In the laboratory, USb2 (powder, 298.15 K) shows a standard entropy of 33.81 cal/(mol K). According to lab measurements, Te (298 K) has a standard entropy of 11.9 cal/(mol K).